Measured properties

SiO2 (amorphous, fused silica, theoretical density) | experimental | density 2.2 g/cm³
AgI (P63mc, wurtzite, X-ray density) | experimental | density 5.7 g/cm³
Hf (hexagonal, 293 K) | experimental | density 13 g/cm³
MnO(OH) (manganite) | experimental | density 4.3 g/cm³
LiAlO2 | experimental | density 2.6 g/cm³
Fe3O4 (Fd-3m, magnetite) | experimental | density 5.2 g/cm³
CuAl6(PO4)4(OH)8(H2O)4 (P-1, turquoise, X-ray density, 298 K) | experimental | density 2.9 g/cm³
Ta (theoretical (fully dense)) | experimental | density 17 g/cm³
Pt (spectroscopically pure, 293 K) | experimental | density 21 g/cm³
Ag0.943Au0.057 (10 wt% Au) | experimental | density 11 g/cm³
SiC (ceramic, circuit-board substrate) | experimental | density 3.2 g/cm³
TlBiTe2 (R-3m) | experimental | density 8.2 g/cm³
Cu2(AsO4)(OH) (olivenite) | experimental | density 4.4 g/cm³
Cu2SnTe3 (cubic, calculated from X-ray cell) | experimental | density 6.3 g/cm³
Nb4AlC3 (413 MAX phase, theoretical density from lattice parameters) | experimental | density 7.1 g/cm³
Nd(BrO3)3(H2O)9 (P63mc) | experimental | density 2.8 g/cm³
C (Fd-3m, diamond, theoretical density from lattice constant) | experimental | density 3.5 g/cm³
C (Fd-3m, diamond, natural mineral, specific gravity) | experimental | density 3.5 g/cm³
HgO (Pnma, montroydite, from X-ray cell) | experimental | density 11 g/cm³
CoCr2O4 (Fd-3m, spinel) | experimental | density 5.3 g/cm³
UB12 (Fm-3m, D2f, directly measured) | experimental | density 5.7 g/cm³
Ca (distilled and melted, 290.35 K) | experimental | density 1.5 g/cm³
ZnS (powder, typical pigment grade) | experimental | density 4 g/cm³
CsO2 (tetragonal) | experimental | density 3.8 g/cm³